Laboratory data

formula & method & unit cell \\
\hline
SrRuO3 (GdFeO3 type, Pbnm setting) & experiment & a = 5.58 Å, b = 5.54 Å, c = 7.85 Å \\
ThSb2 (P4/nmm, Fe2As type) & experiment & a = 4.35 Å, c = 9.17 Å \\
Ag2BaGeS4 (tetragonal) & experiment & c = 8.04 Å \\
Ba(Ba0.5U0.5)O3 (perovskite, (NH4)3FeF6 type) & experiment & a = 8.89 Å \\
TlAlP2O7 (NaFeP2O7 (I) type) & experiment & a = 7.47 Å, b = 9.64 Å, c = 8.11 Å \\
Sb5O7I (8MC1 (kappa)) & experiment & a = 6.77 Å, b = 51 Å, c = 13.4 Å \\
SiC (β) & experiment & a = 4.36 Å \\
Ca9.5Y0.667(VO4)7 (R3c, powder, whitlockite type) & experiment & a = 10.82 Å, c = 37.91 Å \\
Ba2EuIrO6 (P63/mmc, 6-layer perovskite) & experiment & a = 5.92 Å, c = 14.74 Å \\
Ba(Cu0.5U0.5)O3 (tetragonal perovskite) & experiment & a = 8.18 Å, c = 8.84 Å \\
Zn3(VO4)2 (α) & experiment & a = 8.3 Å, b = 11.53 Å, c = 6.11 Å \\
SiO2 (P41212, α-cristobalite, 298 K) & experiment & a = 4.97 Å, c = 6.93 Å \\
Ti2InC (P63/mmc, Cr2AlC type) & experiment & c = 14.06 Å \\
MgCO3 (R-3c, magnesite) & experiment & a = 4.63 Å, c = 15.01 Å \\
TmFeZn7O10 (R-3m, (1,7)-type) & experiment & a = 3.31 Å \\
KLa1.28Bi3.72S8 & experiment & a = 16.65 Å, b = 4.07 Å, c = 21.59 Å \\
Sc (P63/mmc, hcp (A3)) & experiment & a = 3.31 Å, c = 5.25 Å \\
CuCo2S4 (Fd-3m, spinel) & experiment & a = 9.46 Å \\
Al3Si3N5O3 (β) & experiment & a = 7.69 Å \\
LiErO2 (I41/amd, tetragonal, α-LiFeO2 type) & experiment & a = 4.42 Å, c = 10.2 Å \\
LiMgN (antifluorite type) & experiment & a = 4.98 Å \\
Mg12NdY (β′, base-centred orthorhombic, metastable precipitate in aged Mg-Y-Nd alloy) & experiment & a = 6.4 Å, b = 22.3 Å, c = 5.2 Å \\
Li14Cr2N8O (P-3, fluorite-derived) & experiment & a = 5.8 Å, c = 8.26 Å \\
PbBi2S4 (galenobismutite, orthorhombic) & experiment & a = 11.8 Å \\